Values from experiment

compound	density (experimental) [g/cm³]
NaCrSi2O6 (ureyite (kosmochlor))	3.55
BiBr3 (printed as specific gravity)	5.6
CaI2 (hexagonal, 298 K)	3.956
SnO2 (cassiterite, specific gravity of mineral)	7
Fe(SO4)Cl(H2O)6 (P21/c, xitieshanite, from X-ray cell)	2.025
NiTeSe (P-3m1, kitkaite, measured specific gravity)	7.22
Hf2Al	10.283
CaSiO3 (given as specific gravity)	2.92